Laboratory data

Mg2Ga | experimental | melting point 441 °C
WSi2 (I4/mmm, tetragonal, MoSi2 type) | experimental | melting point 2150 °C
Cu2O | experimental | melting point 1230 °C
Zn(NO3)2(H2O)6 | experimental | melting point 36 °C
Na2S (Fm-3m, antifluorite) | experimental | melting point 1170 °C
CaCl2(H2O)6 | experimental | melting point 30 °C
PmBr3 | experimental | melting point 625 °C
Dy | experimental | melting point 1410 °C
K3TaF8 | experimental | melting point 780 °C
CeSi2 (congruent) | experimental | melting point 1620 °C
Ba2P2O7 | experimental | melting point 1430 °C
Cr2O3 | experimental | melting point 2310 °C
Cu (commercial purity, grade T2) | experimental | melting point 1080 °C
Sb (rounded to nearest 10 C) | experimental | melting point 630 °C
CuCl2 | experimental | melting point 630 °C
Rb2CO3 | experimental | melting point 837 °C
HfC | experimental | melting point 3900 °C
Ca3Al2O6 | experimental | melting point 1540 °C
IrHf | experimental | melting point 2440 °C
YC2 (congruent) | experimental | melting point 2300 °C
CeS (Fm-3m, NaCl type) | experimental | melting point 2450 °C
Li2CO3 | experimental | melting point 737 °C
Hf5Si4 | experimental | melting point 2320 °C
Tl4PbSe3 (congruent) | experimental | melting point 530 °C
KZrF5 | experimental | melting point 455 °C
Sr(NO3)2 (cubic) | experimental | melting point 645 °C
Ac | experimental | melting point 1050 °C
(Y2O3)0.999(ThO2)0.001 (ceramic, congruent) | experimental | melting point 2440 °C
Mo2C | experimental | melting point 2600 °C
Pb4Tb2Te7 (incongruent) | experimental | melting point 873 °C
(NH4)2Mn(SO4)2(H2O)6 (incongruent) | experimental | melting point 59 °C
RbOH(H2O) | experimental | melting point 145 °C